Measured properties

| compound | Young's modulus [GPa], lab-measured |
|---|---|
| Fe (Im-3m, α, maximum over crystal directions) | 284 |